Experimental results

| composition | breakdown field [MV/cm], experimental |
|---|---|
| SiC (P63mc, film, 1e+16 carriers per cm³, 4H, n-type epilayer, Au Schottky diode without edge termination, lowered by field crowding at contact edge) | 1.6 |
| SrTiO3 (film) | 1 |
| SiC (P63mc, 6H, donor density 3e16 cm-3, in the basal plane, 298 K) | 1.7 |
| SiO2 (amorphous, film, CVD film) | 10 |
| Si (doping 1e14 cm-3) | 0.2 |
| BeO (ceramic, 99.5% pure) | 0.095 |
| BeO (ceramic, sintered ceramic insulator) | 0.13 |
| SiC (P63mc, film, 1e+18 carriers per cm³, 6H, n-type epilayer, Au Schottky diode without edge termination, lowered by field crowding at contact edge) | 4 |
| NaBr (average of several sources, depends on thickness and test geometry, 298 K) | 0.8 |
| Si3N4 (amorphous, 300 K) | 9 |
| AlN (ceramic, >99.6% purity) | 0.15 |
| BaTiO3 (film, flash evaporated) | 0.35 |